Experimental results

Experiment gives PbS (Fm-3m, NaCl type, transverse, 4.2 K) a hole mass of 0.075 m_e.
Experiment gives CdSe (P63mc, wurtzite, B valence band, along c) a hole mass of 0.37 m_e.